formula, source, unit cell
"NbB2 (P6/mmm, hexagonal)", experimental, "a = 3.09 Å, c = 3.3 Å"
"BaB2O4 (R-3c, alpha)", experimental, "a = 7.235 Å, c = 39.192 Å"